Experiment gives SrTiO3 (298 K) a heat capacity of 99 J/(mol K). Experiment gives KOH (298 K) a heat capacity of 68.9 J/(mol K). Experiment gives Si a heat capacity of 20.6 J/(mol K). Experiments find that CdSe (hexagonal, point group 6mm, 298 K) has a heat capacity of 49.4 J/(mol K).